Measured properties

According to lab measurements, N2H5NO3 (solid) has a melting point of 71 °C.
According to lab measurements, NbC has a melting point of 3610 °C.
In the laboratory, Yb2O3 (cubic) shows a melting point of 2340 °C.
In the laboratory, Al2O3 (R-3c, ruby, lightly Cr-doped) shows a melting point of 2050 °C.
According to lab measurements, Nb has a melting point of 2460 °C.
According to lab measurements, CuCl2 (β) has a melting point of 598 °C.
According to lab measurements, LuI3 (R-3) has a melting point of 1050 °C.
According to lab measurements, H2 (solid, parahydrogen, triple point at own vapour pressure) has a melting point of -259 °C.
According to lab measurements, Ca (β) has a melting point of 842 °C.
According to lab measurements, K6SnF8 has a melting point of 325 °C.
In the laboratory, GeAs4Se (monoclinic) shows a melting point of 747 °C.
In the laboratory, NiSi shows a melting point of 980 °C.
In the laboratory, Au0.05Cu0.95 (solidus, on cooling) shows a melting point of 1030 °C.
According to lab measurements, PuF6 has a melting point of 51 °C.
In the laboratory, CdSiAs2 (I-42d, chalcopyrite) shows a melting point of 850 °C.
According to lab measurements, YBa2Cu3O7 (incongruent (peritectic), in air, approximate, oxygen-deficient O7-delta) has a melting point of 1030 °C.
In the laboratory, AsCl5 (partial decomposition on melting) shows a melting point of -50 °C.
According to lab measurements, La3Ga5SiO14 (langasite) has a melting point of 1470 °C.
In the laboratory, SeF6 (sublimes below this at 1 atm) shows a melting point of -35 °C.
According to lab measurements, ZnSe (F-43m, cubic) has a melting point of 1520 °C.
According to lab measurements, Zn(NO3)2(H2O)6 (incongruent (peritectic)) has a melting point of 36 °C.
According to lab measurements, ZrO2 has a melting point of 2760 °C.
In the laboratory, Bi2O3 shows a melting point of 820 °C.
According to lab measurements, CaWO4 has a melting point of 1600 °C.